## Eu2GeSe5
Experimental results
melting point: 1000 °C

## Cd
Experimental results
melting point: 321 °C

## NdB6 (approximate)
Experimental results
melting point: 2600 °C

## CrS
Experimental results
melting point: 1570 °C